Values from experiment

## Co (polycrystal, sintered and forged, 99.9% Co, 1170 K)
Experimental results
Young's modulus: 144 GPa